Experimental results

K3NiF6 (temperature-dependent moment, for Ni, 195 K) was studied experimentally, and its effective paramagnetic moment equals 2.3 μB. Y2Fe14B (from Curie-Weiss fit, for Fe) was studied experimentally, and its effective paramagnetic moment equals 4 μB. K2ReCl6 (room temperature value, reported with Weiss constant of 90 K, for Re, 298 K) was studied experimentally, and its effective paramagnetic moment equals 3.72 μB. As measured, GdInCu4 (polycrystal, for Gd) is found to have an effective paramagnetic moment of 7.86 μB. FeCl2(H2O)4 (Curie-Weiss fit, for Fe) was studied experimentally, and its effective paramagnetic moment equals 5.2 μB. Mn0.01Ag0.99 (spin-glass alloy, clusters may enhance moment, for Mn) was studied experimentally, and its effective paramagnetic moment equals 5.5 μB. Co0.2Zn0.8Al2O4 (Fd-3m, spinel, different preparation conditions, for Co) was studied experimentally, and its effective paramagnetic moment equals 3.94 μB. As measured, Zn0.999981Mn0.000019 (polycrystal, 19 ppm Mn, annealed 24 h at 200 C, for Mn) is found to have an effective paramagnetic moment of 4.54 μB. As measured, MnBr2 (for Mn, 70 to 180 K) is found to have an effective paramagnetic moment of 5.84 μB. As measured, KO3 (per O3- ion (one unpaired electron per formula unit), for O) is found to have an effective paramagnetic moment of 1.63 μB. As measured, YbNiB4 (polycrystal, for Yb) is found to have an effective paramagnetic moment of 4.73 μB. NiTe (P63/mmc, NiAs type, for Ni) was studied experimentally, and its effective paramagnetic moment equals 0.99 μB. Mg0.1Mn0.9WO4 (for Mn) was studied experimentally, and its effective paramagnetic moment equals 5.86 μB. As measured, Gd (for Gd) is found to have an effective paramagnetic moment of 7.9 μB. Au0.88Fe0.12 (quenched, fit just above T0, enhanced by superparamagnetic clustering, for Fe) was studied experimentally, and its effective paramagnetic moment equals 11.4 μB. As measured, DyAl (for Dy) is found to have an effective paramagnetic moment of 10.6 μB. Co0.52Ga0.48 (per Co atom on Ga site, slow-cooled, for Co) was studied experimentally, and its effective paramagnetic moment equals 5 μB. As measured, HoAl2 (cubic, for Ho) is found to have an effective paramagnetic moment of 10.7 μB. As measured, Pr0.9Rh4Sb10.2Sn1.8 (Im-3, filled skutterudite, for Pr, 100 to 200 K) is found to have an effective paramagnetic moment of 3.66 μB. As measured, NaSc0.5Fe0.5TiO4 (powder, for Fe) is found to have an effective paramagnetic moment of 5.62 μB. FeWO4 (P2/c, for Fe) was studied experimentally, and its effective paramagnetic moment equals 5.41 μB. EuAl2 (Fd-3m, C15, for Eu) was studied experimentally, and its effective paramagnetic moment equals 7.88 μB. GdBa2Cu3O6.52 (tetragonal, vacuum annealed, oxygen-deficient, for Gd) was studied experimentally, and its effective paramagnetic moment equals 7.85 μB. LaNi4B (for Ni) was studied experimentally, and its effective paramagnetic moment equals 0.173 μB. As measured, TmTe (for Tm) is found to have an effective paramagnetic moment of 4.73 μB. As measured, SmCo12B6 (R-3m, for Co) is found to have an effective paramagnetic moment of 2 μB. Cs3Fe2Cl9 (α, from Curie-Weiss law, for Fe) was studied experimentally, and its effective paramagnetic moment equals 6.03 μB. As measured, CsReF6 (for Re, 80 K) is found to have an effective paramagnetic moment of 0.63 μB. YBa2Cu2.97Fe0.03O7 (ceramic, per Fe atom, above Tc, oxygen content 7-delta, for Fe) was studied experimentally, and its effective paramagnetic moment equals 5.5 μB. As measured, HoPdSb (F-43m, MgAgAs type, for Ho) is found to have an effective paramagnetic moment of 10.63 μB. As measured, Gd (P63/mmc, α, for Gd, 298 K) is found to have an effective paramagnetic moment of 7.98 μB. ErPd2Si (Pnma, Fe3C type, for Er) was studied experimentally, and its effective paramagnetic moment equals 9.48 μB.